Reported measurements

Measurements on Ge (Fd-3m, at 10000 nm, diamond) yield a refractive index of 4.
By experiment, one obtains for Ni (film, at 589 nm, electrolytically deposited) a refractive index of 1.8.